Experimental results

composition & method & unit cell \\
\hline
Pr(OH)2Cl (1s monoclinic) & experiment & b = 3.89 Å \\
K2Mg(SO4)2(H2O)6 (picromerite) & experiment & a = 9.1 Å, b = 12.25 Å, c = 6.13 Å \\
CrNH4HP3O10 (α) & experiment & a = 11.81 Å, b = 4.99 Å, c = 8.79 Å \\
HfMn2 (P63/mmc, MgZn2 type (C14)) & experiment & a = 5.01 Å, c = 8.24 Å \\
Sr(Co0.5Os0.5)O3 (tetragonal) & experiment & a = 7.86 Å, c = 7.92 Å \\
La2Te5 (Nd2Te5 type) & experiment & a = 4.46 Å, b = 44.7 Å, c = 4.46 Å \\
YbO (Fm-3m, NaCl type, 298 K) & experiment & a = 4.86 Å \\
YCo12B6 (R-3m, SrNi12B6 type, 298 K) & experiment & c = 7.43 Å \\
Pd(CN)2(NH3)2 (cis, monoclinic) & experiment & a = 6.83 Å, b = 12.73 Å, c = 6.78 Å \\
K2ZrSi6O15 (dalyite) & experiment & a = 7.37 Å, b = 7.73 Å, c = 6.91 Å \\
NiTi (Pm-3m, CsCl type) & experiment & a = 3.01 Å \\
NaErSe2 (R-3m, α-NaFeO2 type, hexagonal axes) & experiment & a = 4.09 Å, c = 20.8 Å \\